[experimental] WSi2 (ceramic, mean up to 1000 C): linear thermal expansion coefficient = 8.3 10⁻⁶/K
[experimental] SiC (ceramic, sintered, bulk density 3.10 g/cm3): linear thermal expansion coefficient = 4.4 10⁻⁶/K
[experimental] C (cubic, 1000 K): linear thermal expansion coefficient = 4.4 10⁻⁶/K
[experimental] Al3.92Cr0.50Si1.58O9.79 (mullite, about 10 wt% Cr2O3, along c, 1273 to 1873 K): linear thermal expansion coefficient = 6.1 10⁻⁶/K
[experimental] Al(OH)3 (along b): linear thermal expansion coefficient = 11 10⁻⁶/K
[experimental] Ti5Si3 (hexagonal, along c): linear thermal expansion coefficient = 15.61 10⁻⁶/K
[experimental] H2O (ice): linear thermal expansion coefficient = 50.9 10⁻⁶/K
[experimental] Re (mean coefficient, 1222 K): linear thermal expansion coefficient = 6.84 10⁻⁶/K
[experimental] GdIn3 (400 K): linear thermal expansion coefficient = 18.9 10⁻⁶/K
[experimental] GaN (P63mc, wurtzite, along a, 1073 K): linear thermal expansion coefficient = 5.59 10⁻⁶/K
[experimental] Te (hexagonal, along a): linear thermal expansion coefficient = 27.5 10⁻⁶/K
[experimental] Be2C (Fm-3m, antifluorite, 298 to 773 K): linear thermal expansion coefficient = 10.1 10⁻⁶/K
[experimental] Ru (in the basal plane, 823 K): linear thermal expansion coefficient = 7.6 10⁻⁶/K
[experimental] UAl3 (273 to 773 K): linear thermal expansion coefficient = 15.214 10⁻⁶/K
[experimental] W (573 K): linear thermal expansion coefficient = 4.28 10⁻⁶/K
[experimental] Zn (hexagonal, along c, 298 K): linear thermal expansion coefficient = 61 10⁻⁶/K
[experimental] Ga2O3 (β, mean, above room temperature, along [100]): linear thermal expansion coefficient = 1.54 10⁻⁶/K
[experimental] Ho (P63/mmc, hcp, along c): linear thermal expansion coefficient = 18.4 10⁻⁶/K
[experimental] LiAlSi2O6 (spodumene, along a, 297 to 1033 K): linear thermal expansion coefficient = 3.8 10⁻⁶/K
[experimental] Al6Si2O13 (mullite, approximate mean value, 293 to 1673 K): linear thermal expansion coefficient = 4.5 10⁻⁶/K
[experimental] BeAl2O4 (alexandrite (chrysoberyl), Cr-doped, along b): linear thermal expansion coefficient = 6.1 10⁻⁶/K
[experimental] Ge0.15Se0.85 (amorphous): linear thermal expansion coefficient = 32.3 10⁻⁶/K
[experimental] CaMoO4 (tetragonal, along a): linear thermal expansion coefficient = 7.6 10⁻⁶/K
[experimental] Sc2(MoO4)3 (orthorhombic Sc2(WO4)3 type, along c, 183 to 298 K): linear thermal expansion coefficient = -8.83 10⁻⁶/K